Laboratory data

As measured, CuSbTe2 (Bi2Te3-like hexagonal, 298 K) is found to have a unit cell of a = 4.22 Å, c = 29.9 Å.
As measured, K0.5Bi0.5TiO3 (tetragonal perovskite) is found to have a unit cell of a = 3.913 Å, c = 3.993 Å.
As measured, SiO2 (silica-NCL-1/SSZ-31 polymorph A, porosil framework, may contain organic template) is found to have a unit cell of a = 14.9 Å, b = 8.4 Å, c = 12.4 Å.
As measured, Ca4Nd6Si6O24(OH)2 (apatite, hydrothermally synthesized) is found to have a unit cell of a = 9.56 Å, c = 7 Å.
As measured, Ta2C (α, hexagonal) is found to have a unit cell of a = 3.105 Å, c = 4.944 Å.
As measured, In16Sn4S32 (cubic, high-temperature form, black form, sulfur vacancies) is found to have a unit cell of a = 10.719 Å.
Zn3(VO4)2 (powder, orthorhombic) was studied experimentally, and its unit cell equals a = 8.299 Å, b = 11.52 Å, c = 6.111 Å.
As measured, La0.85Tb0.15NbO4 (powder, monoclinic) is found to have a unit cell of a = 5.553 Å, b = 11.498 Å, c = 5.197 Å.